Reported measurements

As measured, InP (cubic, 4.2 K) is found to have an electron mass of 0.079 m_e.